- SiO2 (amorphous, fused silica, fiber): linear thermal expansion coefficient (lab-measured) 0.54 10⁻⁶/K
- InP (F-43m, zincblende): linear thermal expansion coefficient (lab-measured) 4.5 10⁻⁶/K
- Al2O3 (ceramic, 99+% alumina, sintered, 298 to 472 K): linear thermal expansion coefficient (lab-measured) 6.7 10⁻⁶/K
- Ag (298 K): linear thermal expansion coefficient (lab-measured) 19 10⁻⁶/K
- BaPrCo1.8Sc0.2O6 (double perovskite, oxygen-deficient (O6-delta), high-temperature range, may include chemical expansion, 573 to 1273 K): linear thermal expansion coefficient (lab-measured) 26 10⁻⁶/K
- HgS (cinnabar, in the basal plane): linear thermal expansion coefficient (lab-measured) 18 10⁻⁶/K
- La0.6Sr0.4Fe0.8Co0.2O3 (293 to 673 K): linear thermal expansion coefficient (lab-measured) 14 10⁻⁶/K
- NbC (approximate): linear thermal expansion coefficient (lab-measured) 7 10⁻⁶/K
- Be (polycrystal, I-70 grade): linear thermal expansion coefficient (lab-measured) 11 10⁻⁶/K
- Hf (hexagonal, 293 to 373 K): linear thermal expansion coefficient (lab-measured) 6.6 10⁻⁶/K
- LiNbO3 (linear term of quadratic expansion, along a): linear thermal expansion coefficient (lab-measured) 15 10⁻⁶/K
- LaMgAl11O19 (298 to 1473 K): linear thermal expansion coefficient (lab-measured) 10 10⁻⁶/K
- Cr0.964Fe0.029Sn0.007 (annealed): linear thermal expansion coefficient (lab-measured) 0 10⁻⁶/K
- Y (along c, 500 K): linear thermal expansion coefficient (lab-measured) 20 10⁻⁶/K
- Al2O3 (R-3c, α, mean to high temperature, along c): linear thermal expansion coefficient (lab-measured) 9.1 10⁻⁶/K
- SiO2 (amorphous, fibre): linear thermal expansion coefficient (lab-measured) 0.55 10⁻⁶/K
- Li (273 to 453 K): linear thermal expansion coefficient (lab-measured) 55 10⁻⁶/K
- Mg2Si2O6 (clinoenstatite, mean from room temperature, along c): linear thermal expansion coefficient (lab-measured) 12 10⁻⁶/K
- ZrC (polycrystal, 298 to 1273 K): linear thermal expansion coefficient (lab-measured) 6.6 10⁻⁶/K
- B4C (literature value, temperature range not reported): linear thermal expansion coefficient (lab-measured) 4.5 10⁻⁶/K
- ThO2 (fcc, 1273 K): linear thermal expansion coefficient (lab-measured) 8.9 10⁻⁶/K
- InP: linear thermal expansion coefficient (lab-measured) 4.5 10⁻⁶/K
- CaF2 (at 273 or 293 K): linear thermal expansion coefficient (lab-measured) 19 10⁻⁶/K
- ZnSe (CVD material, 473 K): linear thermal expansion coefficient (lab-measured) 8.3 10⁻⁶/K
- Cr (1000 K): linear thermal expansion coefficient (lab-measured) 12 10⁻⁶/K
- Ta5Si3 (hexagonal Nowotny, along c, 293 to 1273 K): linear thermal expansion coefficient (lab-measured) 6.6 10⁻⁶/K
- TaB2 (P6/mmm): linear thermal expansion coefficient (lab-measured) 8.2 10⁻⁶/K
- BeO (293 to 1672 K): linear thermal expansion coefficient (lab-measured) 10 10⁻⁶/K
- Y2Mo3O12 (5 mol% Ce3+ doped, after release of crystal water): linear thermal expansion coefficient (lab-measured) 1.7 10⁻⁶/K
- Ti (approximate, 298 K): linear thermal expansion coefficient (lab-measured) 9 10⁻⁶/K
- SiO2 (amorphous, approximate): linear thermal expansion coefficient (lab-measured) 0.5 10⁻⁶/K
- CuCl (298 K): linear thermal expansion coefficient (lab-measured) 14 10⁻⁶/K